{"formula": "KBr (Fm-3m, B1, 100 Hz to 10 GHz)", "source": "experimental", "static permittivity": 4.9}
{"formula": "Bi4Ti3O12 (film, single-crystal film on Pt (001), RF sputtered)", "source": "experimental", "static permittivity": 120}